Values from experiment

By experiment, one obtains for Zn0.84Mg0.16SO4(H2O)4 (boyleite) a monoclinic angle β of 90.3 °. By experiment, one obtains for WP2 (α) a monoclinic angle β of 119.35 °. By experiment, one obtains for Ni3Sn4 (Ni3Sn4 type) a monoclinic angle β of 104.09 °. Measurements on CsLu(SO4)2(H2O)4 (monoclinic) yield a monoclinic angle β of 94.23 °. By experiment, one obtains for Se1.1S6.9 (gamma-sulfur type, monoclinic, approximate composition) a monoclinic angle β of 123.9 °. Measurements on Ca2Mg5Si8O22(OH)2 (tremolite) yield a monoclinic angle β of 104.52 °. Measurements on Pr1.1Sc2.9(BO3)4 (composition is that of the growth charge) yield a monoclinic angle β of 105.38 °. By experiment, one obtains for HfO2 (monoclinic) a monoclinic angle β of 99.11 °. Measurements on Na2V2(PO4)3 (monoclinic) yield a monoclinic angle β of 126.28 °. Measurements on Ge5Ho2Rh3 (Lu2Co3Si5 type) yield a monoclinic angle β of 119.05 °. Measurements on CsBa2GeS4Cl (monoclinic) yield a monoclinic angle β of 90.738 °. Measurements on MgCl2(H2O)6 (bischofite) yield a monoclinic angle β of 93.7 °. Measurements on Cr(HP2O7)(NH3)4(H2O)2 yield a monoclinic angle β of 93.39 °. By experiment, one obtains for Nd3I(SiS4)2 a monoclinic angle β of 98.1 °. By experiment, one obtains for ThSiO4 (huttonite) a monoclinic angle β of 104 °. By experiment, one obtains for CuLu3.33Pb1.5Se7 (monoclinic) a monoclinic angle β of 104.36 °.